Laboratory data

Co2FeSi (Heusler, 5 K) | measured | saturation moment per atom 1.49 μB